Values from experiment

According to lab measurements, PbBi3Ti2NbO12 (I4/mmm) has a unit cell of a = 3.865 Å, c = 33.52 Å.
In the laboratory, Li0.5Fe0.5Ga2O4 (spinel) shows a unit cell of a = 8.246 Å.
In the laboratory, Na2MgCrF7 (orthorhombic weberite type, 298 K) shows a unit cell of a = 7.15 Å, b = 10.2 Å, c = 7.39 Å.
In the laboratory, NaSbO3 (Im-3, cubic) shows a unit cell of a = 9.378 Å.
According to lab measurements, ErSi2 (hexagonal, AlB2 type, Si-deficient, also given as ErSi1.7) has a unit cell of a = 3.799 Å, c = 4.09 Å.
In the laboratory, Cs3.8Ca1.2Al6.1Si29.7O72(H2O)19 (clinoptilolite (heulandite type), Cs-exchanged) shows a unit cell of a = 17.692 Å, b = 17.945 Å, c = 7.404 Å.
In the laboratory, Li0.5Fe1.5MnO4 (spinel, slowly cooled) shows a unit cell of a = 8.366 Å.
In the laboratory, AuPb2BiTe2S3 (buckhornite) shows a unit cell of b = 12.245 Å.
In the laboratory, Mg2SiO4 (olivine, 298 K) shows a unit cell of a = 4.758 Å, b = 10.214 Å, c = 5.984 Å.
In the laboratory, GdCo4B shows a unit cell of a = 5.034 Å, c = 6.879 Å.
In the laboratory, Cu2CdSiSe4 (α, orthorhombic) shows a unit cell of c = 6.564 Å.
In the laboratory, GdCo2B2 (I4/mmm, body-centred tetragonal) shows a unit cell of a = 3.574 Å, c = 9.555 Å.
In the laboratory, PtCu3 (Pm-3m, L1_2) shows a unit cell of a = 3.68 Å.
In the laboratory, UO3 (P-3m1, UO3(I), hexagonal) shows a unit cell of a = 3.963 Å, c = 4.16 Å.
In the laboratory, Ca6La4Si2P4O26 (P63/m, apatite) shows a unit cell of a = 9.57 Å, c = 7.02 Å.
In the laboratory, NbS0.9 (NiAs type) shows a unit cell of a = 3.33 Å.
In the laboratory, NiMn2O4 (Fd-3m, cubic spinel, 298 K) shows a unit cell of a = 8.38 Å.
According to lab measurements, BaTiF6 (R-3m, BaSiF6 type) has a unit cell of a = 7.368 Å, c = 7.252 Å.
According to lab measurements, Al(NH4)HP3O10 (monoclinic) has a unit cell of a = 11.643 Å, b = 4.918 Å, c = 8.705 Å.
According to lab measurements, CsCdGdSe3 (153 K) has a unit cell of a = 4.278 Å, b = 15.832 Å, c = 11.155 Å.
According to lab measurements, HgNH2Br (orthorhombic) has a unit cell of a = 5.439 Å, b = 4.487 Å, c = 6.761 Å.
In the laboratory, Gd2Co17 (hexagonal) shows a unit cell of a = 8.351 Å, c = 8.125 Å.
In the laboratory, Al12Mg17 (I-43m, alpha-Mn type) shows a unit cell of a = 10.5 Å.
In the laboratory, BaSi2O5 (sanbornite (β), synthetic) shows a unit cell of a = 7.692 Å, b = 13.525 Å, c = 4.634 Å.